Measured properties

- Pd ((100) face, M-H bond energy, relative to free H atoms, derived from H2 desorption energy, for H): heat of adsorption (lab-measured) 64 kcal/mol
- Mo ((100) face, β3 state, for H2, 78 K): heat of adsorption (lab-measured) 27 kcal/mol
- Rh (film, initial heat, evaporated film, for C2H4): heat of adsorption (lab-measured) 50 kcal/mol
- Pt ((111) face, fcc, for O): heat of adsorption (lab-measured) 85 kcal/mol
- CoCl2 (zero surface coverage, for p-xylene, 323 to 353 K): heat of adsorption (lab-measured) 12 kcal/mol
- W (physical adsorption, for Kr): heat of adsorption (lab-measured) 4.5 kcal/mol
- W (film, evaporated film, initial heat, for O2, 298 K): heat of adsorption (lab-measured) 194 kcal/mol
- Ni (for CO): heat of adsorption (lab-measured) 30 kcal/mol
- W ((110) face, boundary-free diffusion, for CO, 4.2 K): heat of adsorption (lab-measured) 90 kcal/mol
- Cr (for H): heat of adsorption (lab-measured) 22 kcal/mol
- C (powder, uncoated graphitized carbon, low coverage, for diethyl ether, 373 to 423 K): heat of adsorption (lab-measured) 8.8 kcal/mol
- Ni (per O atom relative to free atom, averaged, densest face, for O): heat of adsorption (lab-measured) 112 kcal/mol